Reported measurements

formula & method & second-harmonic coefficient [pm/V] \\
\hline
Ge0.157Si0.843O2 (amorphous, at 1064 nm, d33, induced by poling under 193 nm UV, not intrinsic) & experiment & 3.4 \\
Gd2(MoO4)3 (orthorhombic, d32) & experiment & 2.3 \\
InSb (F-43m, at 1058 nm, zincblende, d14) & experiment & 520 \\
NH4H2PO4 (-42m, d36, fundamental 1064 nm where available) & experiment & 0.53 \\
KH2PO4 (I-42d, d25) & experiment & 0.37 \\
LiTaO3 (at 1058.2 nm, d22) & experiment & 2.08 \\
ZnO (d33) & experiment & 6.5 \\
Ba2NaNb5O15 (at 1064 nm, d24) & experiment & -13 \\
GdCa4O(BO3)3 (d13) & experiment & -0.85 \\
HIO3 (d14) & experiment & 6.6 \\
CdSe (at 10600 nm, d31) & experiment & -18 \\
LiNbO3 (at 1064 nm, d31, Li/Nb = 0.946 (congruent melt), relative to quartz d11) & experiment & -4.76 \\
LiGaO2 (d31) & experiment & 0.066 \\
LiNbO3 (at 1064 nm, d16, doped with 5% MgO) & experiment & 2.8 \\
LiNbO3 (at 1064 nm, d33, congruent melt, Li/Nb = 0.946) & experiment & -29.7 \\
BaTiO3 (at 1064 nm, tetragonal, class 4mm, d33) & experiment & 6.8 \\
LiIO3 (at 1064.2 nm, d14, relative to LiIO3 d31) & experiment & 0.22 \\
Ag3AsS3 (d31) & experiment & 12.6 \\
HIO3 (at 1152.3 nm, α, d14, relative to d36 of ADP) & experiment & 5 \\
HgS (at 10600 nm, crystal class 32, d11) & experiment & 77 \\
CdS (at 1313 nm, d33) & experiment & 16.8 \\
KH2PO4 (d25) & experiment & 0.5 \\
K3Li2Nb5O15 (at 800 nm, tetragonal, d31) & experiment & 11.8 \\
ZnGeP2 (I-42d, chalcopyrite, d14, relative to GaAs d14 = 90 pm/V) & experiment & 74.8 \\